Reported measurements

compound, source, hole mass [m_e]
"GaAs (F-43m, zincblende, split-off, averaged)", measured, 0.15
CdSb (300 K), measured, 0.1